Band gap
- SbTaO₄: 3.7 eV
- Ti0.2Ta0.8S2: 0 eV
- Y₂Ta₂O₅N₂: 2.2 eV
- NiTa₂: 0 eV